compound	diffusion prefactor D0 (lab-measured) [cm²/s]
SnZn2O4 (for Sn)	200000
Si (singly negative vacancy component, for Sb)	13
Si (interstitial diffusion, intrinsic Si, for Cr, 300 to 673 K)	0.00068
Mo0.324W0.676 (chemical interdiffusion, composition converted from wt%, for W, 2273 to 2773 K)	0.08
Ti (Im-3m, β (bcc), for C)	0.006
GaAs (atomic Si diffusion, for Si)	0.0004
Mo0.781W0.219 (for W, 1773 to 2673 K)	28
Nb0.05Ti0.95 (polycrystal, for Nb, 1123 to 1573 K)	0.00012
Ce (polycrystal, γ, below 1003 K, for Co)	0.0016
Fe0.5Ni0.5 (polycrystal, chemical interdiffusion coefficient, for Ni, 1193 to 1573 K)	0.394
SiC (slow diffusion branch, from vapor phase, for Be)	32
Na (bcc, high-temperature part of curved Arrhenius plot, for Na, 194 to 370 K)	0.72